Measured properties

compound & method & cohesive energy [eV per atom] \\
\hline
ZnI2 & experiment & 1.91 \\
Cr (heat of sublimation at 25 C, 298 K) & experiment & 3.87 \\
K & experiment & 0.93 \\
C & experiment & 7.36 \\
PtBr3 & experiment & 2.67 \\
Kr (solid, 0 K) & experiment & 0.116 \\
Li2O (cubic, 0 K) & experiment & 4.0355 \\
AlSb & experiment & 3.58 \\